Task: give the experimental result for Si (intrinsic (low dopant concentration), for B).
Answer: activation energy of diffusion 3.46 eV